By experiment, one obtains for Zr (hexagonal, 298 K) an elastic constant C13 of 67 GPa.